Values from experiment

In the laboratory, Ca5(PO4)3F (fluorapatite, mineral) shows a bulk modulus of 94 GPa.
According to lab measurements, Pd0.775Cu0.06Si0.165 (amorphous, as-spun metallic glass ribbon) has a bulk modulus of 167.8 GPa.